Values from experiment

formula, source, unit cell
"FeSn2 (I4/mcm, CuAl2 type)", experimental, "a = 6.5 Å, c = 5.31 Å"
"InN (P63mc, wurtzite)", experimental, "a = 3.538 Å, c = 5.703 Å"
"Mn2Ge0.05Sb0.95 (P4/nmm, Cu2Sb type, ferrimagnetic state at exchange inversion temperature, 185 K)", experimental, c = 6.53 Å
"In (tetragonal, face-centred tetragonal cell)", experimental, "a = 4.592 Å, c = 4.94 Å"
"CsMg2Al5Si4O18 (P6/mcc, polycrystal, hexagonal cordierite, crystallized from glass, 298 K)", experimental, "a = 9.804 Å, c = 9.457 Å"
Te (A8), experimental, "a = 4.467 Å, c = 5.915 Å"
"Bi6Zn2Nb4O21 (ceramic, orthorhombic distorted pyrochlore)", experimental, "a = 7.202 Å, b = 7.603 Å, c = 10.64 Å"
(YS)1.23NbS2 (YS (Q) subcell of misfit layer compound), experimental, "a = 5.393 Å, b = 5.658 Å, c = 22.284 Å"
"Al0.3CoCrFeNi (polycrystal, induction-melted)", experimental, a = 3.591 Å
"FeNb4Se8 (P63/mmc, powder, Co1/4NbSe2 type)", experimental, c = 12.623 Å
AgDyS2 (monoclinic AgYbS2 type), experimental, "a = 7.68 Å, c = 12.05 Å"
TaB (CrB type), experimental, "a = 3.276 Å, b = 8.669 Å, c = 3.157 Å"